Q: What Curie temperature has been measured for Tb (ferromagnetic to antiferromagnetic transition)?
A: 221 K.

Q: What Curie temperature has been measured for DyCo12B6 (R-3m)?
A: 145.8 K.

Task: give the experimental result for SrFe12O19 (M-ferrite).
Answer: Curie temperature 746 K

Task: give the experimental result for MnFe0.5Cr1.5O4.
Answer: Curie temperature 240 K

Q: What Curie temperature has been measured for NdV2Al20 (Fd-3m, CeCr2Al20 type)?
A: 1.8 K.

Task: give the experimental result for Co20Ti3B6 (Fm-3m, Cr23C6 type).
Answer: Curie temperature 478 K

Task: give the experimental result for MnSi (film, strained epitaxial ultrathin film on Si(111), helical order).
Answer: Curie temperature 45 K

Task: give the experimental result for BaNi2Al0.8Fe15.2O27 (polycrystal, W-type).
Answer: Curie temperature 750 K